In the laboratory, Fe (γ, dilute solid solution, for Mn, 1373 K) shows a diffusion coefficient of 2e-11 cm²/s.
According to lab measurements, Fe (diffusion zone beneath boride layer, for B, 1223 K) has a diffusion coefficient of 1.53e-07 cm²/s.
In the laboratory, ZrNaH(PO4)2(H2O) (self-diffusion in ion exchanger, for Na, 324 K) shows a diffusion coefficient of 1.9e-13 cm²/s.
In the laboratory, CaAl2Si4O12(H2O)6 (chabazite, for Ca, 298 K) shows a diffusion coefficient of 4e-16 cm²/s.
According to lab measurements, La2NiO4 (K2NiF4 type, tracer diffusion, 0.2 bar O2, oxygen-excess, for O, 973 K) has a diffusion coefficient of 3e-08 cm²/s.
According to lab measurements, MgO (for Fe, 1423 K) has a diffusion coefficient of 2e-10 cm²/s.
According to lab measurements, Ti (β, approximate value, for Al, 1198 K) has a diffusion coefficient of 2e-09 cm²/s.
According to lab measurements, Fe (austenite, 2 at% C, for C, 1401 K) has a diffusion coefficient of 1.24e-06 cm²/s.
In the laboratory, Fe (austenite, 5 at% C, for C, 1401 K) shows a diffusion coefficient of 1.9e-06 cm²/s.
In the laboratory, (La0.75Sr0.25)0.95Cr0.5Mn0.5O3 (perovskite, tracer diffusion, for O, 1173 K) shows a diffusion coefficient of 1e-10 cm²/s.
According to lab measurements, La0.5Sr0.5MnO3 (tracer, oxygen-deficient (3-delta), pO2 70 kPa, for O, 1073 K) has a diffusion coefficient of 8e-14 cm²/s.
In the laboratory, Al (interdiffusion, 0.84 at.% Zn initially, for Zn, 688 K) shows a diffusion coefficient of 2.5e-10 cm²/s.
According to lab measurements, Pb (chemical diffusion, dilute In, for In, 525 K) has a diffusion coefficient of 3.5e-11 cm²/s.
In the laboratory, Fe (α, dilute solid solution, for W, 1073 K) shows a diffusion coefficient of 1e-12 cm²/s.
In the laboratory, LaFeO3 (tracer diffusion, for O, 1273 K) shows a diffusion coefficient of 5.28e-12 cm²/s.
In the laboratory, Ni (for H, 331 K) shows a diffusion coefficient of 4.95e-09 cm²/s.